GaP0.8As0.2
Bandgap: 2.2 eV

Ca4Al2O6Fe2As2
Bandgap: 0 eV